Experiment gives As2S3 (amorphous, at 10600 nm, glass) a refractive index of 2.377.

Experiments find that Rb2Fe(SO4)2(H2O)6 (at 656 nm, middle principal value) has a refractive index of 1.4847.

Experiments find that Na6(AlO2)6(SiO2)30(H2O)24 (at 589 nm, clinoptilolite, middle principal value) has a refractive index of 1.479.

Experiments find that InSb (zinc blende) has a refractive index of 4.02.

Experiments find that C (at 1550 nm, diamond) has a refractive index of 2.39.

Experiments find that LiLu(SO4)2 (at 589 nm, least principal value) has a refractive index of 1.554.

Experiments find that Mg3(BO3)2 (at 589 nm, kotoite, artificial crystal, least principal value) has a refractive index of 1.6527.

Experiments find that CaSiO3 (amorphous, at 589 nm, glass) has a refractive index of 1.6295.